Values from experiment

composition & method & melting point [K] \\
\hline
N2F4 (solid) & experiment & 111.65 \\
HBr (solid) & experiment & 186.2 \\
CI4 & experiment & 444 \\
P (P4 (white)) & experiment & 317.3 \\
Cr & experiment & 2178 \\
SrZrO3 (film, orthorhombic, flame-sprayed coating) & experiment & 3072 \\
WC (hexagonal) & experiment & 2993 \\
Pb2P2S6 (P21/c, monoclinic) & experiment & 1198 \\